Ag0.5In0.5ZnS2's forbidden gap is around 1.95 eV.

The valence and conduction bands of thallium monosulfide (TlS) are separated by about 0.9 eV.